Measured properties

## Mn (heat of atomization)
Measured results
cohesive energy: 285 kJ/mol

## Th (atomisation enthalpy)
Measured results
cohesive energy: 598 kJ/mol

## Mg (standard enthalpy of atomization, 298 K)
Measured results
cohesive energy: 147.7 kJ/mol

## Cu (sublimation enthalpy to atoms at 298 K, 298 K)
Measured results
cohesive energy: 337.6 kJ/mol